Laboratory data

In the laboratory, Cs2CO3 (monoclinic, 298 K) shows a density of 4.24 g/cm³. According to lab measurements, Co2S3 (cubic, 298 K) has a density of 4.8 g/cm³. According to lab measurements, Ti (polycrystal, commercially pure 99.5 wt%, annealed) has a density of 4.5 g/cm³. In the laboratory, Cu (Fm-3m, fcc, technically pure, 293 K) shows a density of 8.93 g/cm³.